Experiments find that Cu (powder, initial heat, metal powder, for H2) has a heat of adsorption of 9 kcal/mol.

Experiments find that W (polycrystal, extrapolated to zero coverage, for N2) has a heat of adsorption of 116 kcal/mol.

Experiments find that Ru ((001) face, atomic adsorption, per adatom relative to free atom, for O) has a heat of adsorption of 100 kcal/mol.

Experiments find that C (powder, graphite, graphitized carbon black Sterling FTG, isosteric, zero coverage, for C6H14) has a heat of adsorption of 10.5 kcal/mol.

Experiments find that W (for Cs) has a heat of adsorption of 67 kcal/mol.

Experiments find that W (desorption energy, for H) has a heat of adsorption of 67 kcal/mol.

Experiment gives C (graphite, differential heat for first molecules, at active spots, for H2) a heat of adsorption of 1.8 kcal/mol.

Experiment gives Co (film, initial heat, low coverage, evaporated film, for CO) a heat of adsorption of 47 kcal/mol.